Measured properties

formula	bond length (measured) [Å]
Na (bcc, for Na-Na, 298 K)	3.7